Laboratory data

| formula | interstitial migration energy [eV], measured |
|---|---|
| Si (for Fe) | 0.69 |